Values from experiment

Rh (Fm-3m, A1) was studied experimentally, and its thermal conductivity equals 146 W/(m K).
As measured, GaAs (300 K) is found to have a thermal conductivity of 40 W/(m K).
As measured, Al2O3 (ceramic, pressureless sintered) is found to have a thermal conductivity of 21 W/(m K).
Fe (Armco iron, 99.92% pure, 773 K) was studied experimentally, and its thermal conductivity equals 41.8 W/(m K).
ZnS (CVD, 298 K) was studied experimentally, and its thermal conductivity equals 16.7 W/(m K).
In1.81Sn0.19O3 (film, bixbyite, 200 nm polycrystalline film, through thickness, sputtered in 1.5% O2, composition from target) was studied experimentally, and its thermal conductivity equals 5.2 W/(m K).
As measured, Ir (373 K) is found to have a thermal conductivity of 145 W/(m K).
Se (grey) was studied experimentally, and its thermal conductivity equals 2.9 W/(m K).
SiC (ceramic, α, sintered, 298 K) was studied experimentally, and its thermal conductivity equals 87 W/(m K).
SiO2 (amorphous, film, 400 nm film, interface resistance separated) was studied experimentally, and its thermal conductivity equals 1.59 W/(m K).
SiO2 (amorphous, silica glass) was studied experimentally, and its thermal conductivity equals 1.8 W/(m K).
Au0.561Ag0.439 was studied experimentally, and its thermal conductivity equals 70 W/(m K).
Al2O3 (hexagonal, 250 K) was studied experimentally, and its thermal conductivity equals 58 W/(m K).
Al2O3 (ceramic, 1273 K) was studied experimentally, and its thermal conductivity equals 6.3 W/(m K).
BaB6 (293 K) was studied experimentally, and its thermal conductivity equals 46.8 W/(m K).
Ir (200 K) was studied experimentally, and its thermal conductivity equals 147 W/(m K).
ZnSe (polycrystal, vapor deposited, 298 K) was studied experimentally, and its thermal conductivity equals 18 W/(m K).
As measured, Cr2AlC (211 MAX phase, 298 K) is found to have a thermal conductivity of 23 W/(m K).
As measured, Bi (373 K) is found to have a thermal conductivity of 6.74 W/(m K).
As measured, W (673 K) is found to have a thermal conductivity of 145 W/(m K).
As measured, CaTiSiO5 (titanite, 293 K) is found to have a thermal conductivity of 2.34 W/(m K).
Pu (200 K) was studied experimentally, and its thermal conductivity equals 4.8 W/(m K).
As measured, Al2O3 (ceramic, thermal diffusivity reference material, density 3920 kg/m3, 300 K) is found to have a thermal conductivity of 31.3 W/(m K).
As measured, Eu0.83Fe4Sb12 (filled skutterudite, lattice part, 298 K) is found to have a thermal conductivity of 2.83 W/(m K).